Q: What reflectance has been measured for Ge (at 1e+06 nm, at 300 GHz, partly sample-dependent)?
A: 36 %.

Task: give the experimental result for Cu2Pd3Se4 (P21/c, at 546 nm, jagueite, R2, in air).
Answer: reflectance 51.8 %

Task: give the experimental result for Na0.3CrS2(H2O) (at 580 nm, schöllhornite, R2, higher value of bireflectant section).
Answer: reflectance 19.3 %

Q: What reflectance has been measured for NiAs (P63/mmc, niccolite, visible light, in the basal plane)?
A: 58 %.

Q: What reflectance has been measured for Ge (at 10600 nm, 298 K)?
A: 36 %.

Q: What reflectance has been measured for RhAs (Pnma, at 640 nm, cherepanovite, R2, higher of two polarisation values)?
A: 47.4 %.

Q: What reflectance has been measured for Ag (at 632 nm)?
A: 97 %.

Task: give the experimental result for PbS (at 400 nm, galena, polished ore, in air, mean of many measurements).
Answer: reflectance 47.1 %

Task: give the experimental result for V2TiO5 (at 650 nm, berdesinskiite, higher value of bireflectance pair).
Answer: reflectance 21.6 %

Task: give the experimental result for Rh (film, at 400 nm, freshly evaporated).
Answer: reflectance 77.4 %

Q: What reflectance has been measured for Pb21Sb23S55Cl (at 640 nm, dadsonite, R1, lower of two polarised values)?
A: 36.8 %.

Task: give the experimental result for InSb (at 826.6 nm, calculated from measured dielectric constants).
Answer: reflectance 40.6 %